Experimental results

As measured, Si (neutron-irradiated n-type, for vacancy-oxygen pair (A-center)) is found to have a defect level below the conduction band of 0.16 eV.
Ge (donor, for Li) was studied experimentally, and its defect level below the conduction band equals 0.0095 eV.